{"formula": "S (yellow, 293 K)", "source": "measured", "thermal conductivity [W/(m K)]": 0.26}
{"formula": "Cd (P63/mmc, close-packed hexagonal, 200 K)", "source": "measured", "thermal conductivity [W/(m K)]": 99}
{"formula": "CaTiSiO5 (titanite, average of literature measurements, mostly 20-35 C, 298 K)", "source": "measured", "thermal conductivity [W/(m K)]": 2.3}
{"formula": "Cu26Ta2Sn5.5S32 (P-43n, polycrystal, colusite, lattice part, 670 K)", "source": "measured", "thermal conductivity [W/(m K)]": 0.35}
{"formula": "Ca5(PO4)3F (Yb-doped, along a)", "source": "measured", "thermal conductivity [W/(m K)]": 1.9}
{"formula": "MgO (Fm-3m, ceramic, periclase, corrected to zero porosity, grain size 8 um, 373 K)", "source": "measured", "thermal conductivity [W/(m K)]": 50}
{"formula": "Ti (commercial purity)", "source": "measured", "thermal conductivity [W/(m K)]": 17}
{"formula": "BeO (ceramic, density 2.8 g/cm3, 373 K)", "source": "measured", "thermal conductivity [W/(m K)]": 210}